Values from experiment

- Al0.9723Mg0.0277 (polycrystal, for Zn, 688 to 848 K): diffusion prefactor D0 (measured) 0.24 cm²/s
- Ti (Im-3m, β (bcc), low-temperature range of non-Arrhenius data, for Sc, 1173 to 1523 K): diffusion prefactor D0 (measured) 0.0021 cm²/s
- Ag (for Fe, 991 to 1201 K): diffusion prefactor D0 (measured) 2.4 cm²/s
- U0.7Zr0.3 (γ, chemical interdiffusion, for U-Zr, 1223 to 1348 K): diffusion prefactor D0 (measured) 3.5e-05 cm²/s
- CdS (for Cd, 1000 to 1420 K): diffusion prefactor D0 (measured) 3 cm²/s
- SiO2 (quartz, for K, along c, 573 to 773 K): diffusion prefactor D0 (measured) 0.18 cm²/s
- Al0.9842Si0.001Zn0.0148 (polycrystal, for Zn, 673 to 837 K): diffusion prefactor D0 (measured) 0.4 cm²/s
- InAs (F-43m, zincblende, for As): diffusion prefactor D0 (measured) 3e+07 cm²/s
- V (Im-3m, bcc, for O): diffusion prefactor D0 (measured) 0.027 cm²/s
- Cu (for Ni): diffusion prefactor D0 (measured) 1.1 cm²/s
- Pd (Fm-3m, fcc, for H): diffusion prefactor D0 (measured) 0.0029 cm²/s
- KBr (low-temperature extrinsic term of two-exponential fit, thermal annealing, for Na, 573 to 883 K): diffusion prefactor D0 (measured) 1.3e-07 cm²/s
- Pt (Fm-3m, polycrystal, fcc, for Pt, 1598 to 1873 K): diffusion prefactor D0 (measured) 0.33 cm²/s
- SiC (for B): diffusion prefactor D0 (measured) 50 cm²/s
- Fe (α, interdiffusion, 1.1 to 1.2 at% Mo, for Mo, 1203 to 1533 K): diffusion prefactor D0 (measured) 3.5 cm²/s
- PbTe (for Na, 873 to 1123 K): diffusion prefactor D0 (measured) 0.17 cm²/s
- InSb (for Zn, 620 to 770 K): diffusion prefactor D0 (measured) 1600000 cm²/s
- Fe (α, 1954 measurement, for N): diffusion prefactor D0 (measured) 0.0066 cm²/s
- Pb0.128Tl0.872 (for Pb, 480 to 504 K): diffusion prefactor D0 (measured) 17 cm²/s
- Ag0.869Cu0.131 (for Ag, 998 to 1103 K): diffusion prefactor D0 (measured) 0.04 cm²/s
- Al (polycrystal, extrapolated to zero solute concentration, for Si, 753 to 893 K): diffusion prefactor D0 (measured) 2.5 cm²/s
- Si (for Sn): diffusion prefactor D0 (measured) 32 cm²/s
- Y (polycrystal, α, combined data, recalculated, for C, 1273 to 1733 K): diffusion prefactor D0 (measured) 17000 cm²/s
- Sn (single crystal and polycrystal, for Co, 413 to 490 K): diffusion prefactor D0 (measured) 5.5 cm²/s
- Tl (alpha, for Au, along c, 380 to 490 K): diffusion prefactor D0 (measured) 2e-05 cm²/s
- Fe0.874Cr0.126 (for Fe, 953 to 1093 K): diffusion prefactor D0 (measured) 2.9 cm²/s
- Cu2O (self-diffusion, at 1 atm O2, scales as pO2^0.32, for O): diffusion prefactor D0 (measured) 0.0013 cm²/s
- AuCd (Pm-3m, B2, for Cd, 573 to 863 K): diffusion prefactor D0 (measured) 0.23 cm²/s
- Si (slow component, for Pm, 1003 to 1543 K): diffusion prefactor D0 (measured) 7.5e-09 cm²/s
- SiC (P63mc, film, 4H, CVD-grown epitaxial layer, joint fit to C and Si data, for Si, 1973 to 2473 K): diffusion prefactor D0 (measured) 4.8 cm²/s